Reported measurements

Measurements on Ca2CoOsO6 (P21/c) yield a Curie temperature of 145 K.
Measurements on Zn0.31Mn0.54Fe2.15O4 (MnZn ferrite, 0.15 Fe2+ per formula unit) yield a Curie temperature of 518 K.
Measurements on Ni (Fm-3m, fcc) yield a Curie temperature of 629.63 K.
By experiment, one obtains for Lu2Co7 a Curie temperature of 459 K.
Measurements on Ca2FeMoO6 (perovskite) yield a Curie temperature of 365 K.
By experiment, one obtains for K2CuCl4(H2O)2 a Curie temperature of 0.877 K.
Measurements on Fe3O4 (magnetite, spinel) yield a Curie temperature of 856 K.
Measurements on GdNi1.85Fe0.15 (Fd-3m, MgCu2 type) yield a Curie temperature of 217 K.
By experiment, one obtains for Y3Fe5O12 (ferrimagnetic) a Curie temperature of 560 K.
By experiment, one obtains for Fe4(Fe(CN)6)3 (Prussian blue) a Curie temperature of 5.6 K.
By experiment, one obtains for RhMn0.8Bi0.2 a Curie temperature of 185 K.
By experiment, one obtains for TbN a Curie temperature of 40 K.